| Material | Eg (eV) |
|---|---|
| CaBi4Ti4O15 | 3.36 |
| Ti3Co | 0 |